Task: give the experimental result for GaSb (ZnS type, 298 K).
Answer: band gap 0.7 eV

Task: give the experimental result for Cu2ZnSiS4 (Pmn21, wurtz-stannite, indirect, 300 K).
Answer: band gap 2.97 eV

Q: What band gap has been measured for B (R-3m, beta-rhombohedral, thermal gap from intrinsic conduction, average of three crystals, intrinsic resistivity vs temperature)?
A: 1.35 eV.

Task: give the experimental result for ReSi1.75 (from high-temperature intrinsic region, resistivity vs temperature).
Answer: band gap 0.16 eV

Task: give the experimental result for CdS (direct, 300 K).
Answer: band gap 2.53 eV

Task: give the experimental result for CdIn2Se4 (P-42m, α, indirect, photoconductivity).
Answer: band gap 1.55 eV

Q: What band gap has been measured for Ar (solid)?
A: 14.2 eV.

Q: What band gap has been measured for Dy2Sn2Se7?
A: 1.48 eV.

Q: What band gap has been measured for CdSe (0 K)?
A: 1.84 eV.

Task: give the experimental result for BiCuSeO (P4/nmm, ZrSiCuAs type).
Answer: band gap 0.82 eV

Task: give the experimental result for RbInGeSe4 (orthorhombic).
Answer: band gap 2.2 eV

Q: What band gap has been measured for GaP (F-43m, sphalerite, extrapolated to 0 K, optical measurements, 0 K)?
A: 2.4 eV.